[experimental] Na2CrO4(H2O)10: heat of fusion = 12.3 kcal/mol
[experimental] SF6: heat of fusion = 1.2 kcal/mol
[experimental] BeO (α): heat of fusion = 14.1 kcal/mol
[experimental] TbTl3 (Pm-3m, AuCu3 type): heat of fusion = 12.54 kcal/mol
[experimental] SO3 (α): heat of fusion = 6.2 kcal/mol
[experimental] Nd: heat of fusion = 1.71 kcal/mol
[experimental] TeF6: heat of fusion = 2.1 kcal/mol
[experimental] NiSi: heat of fusion = 10.277 kcal/mol
[experimental] Cu (Fm-3m, fcc): heat of fusion = 3.11 kcal/mol
[experimental] InSb: heat of fusion = 11.8 kcal/mol
[experimental] AuCd: heat of fusion = 4.28 kcal/mol
[experimental] Eu: heat of fusion = 2.5 kcal/mol
[experimental] Al2O3: heat of fusion = 25.7 kcal/mol
[experimental] Si (cubic): heat of fusion = 12 kcal/mol
[experimental] SnBr4 (crystal II): heat of fusion = 3 kcal/mol
[experimental] Dy: heat of fusion = 2.49 kcal/mol
[experimental] BaB8O13 (orthorhombic): heat of fusion = 27.6 kcal/mol
[experimental] PbI2: heat of fusion = 5.2 kcal/mol
[experimental] BrCl (solid): heat of fusion = 2.4 kcal/mol
[experimental] LiNO3: heat of fusion = 5.961 kcal/mol
[experimental] TeCl2: heat of fusion = 2.706 kcal/mol
[experimental] Sb2O3: heat of fusion = 14.74 kcal/mol
[experimental] PrSn3 (Pm-3m, AuCu3 type): heat of fusion = 18.01 kcal/mol
[experimental] MnS: heat of fusion = 6.2 kcal/mol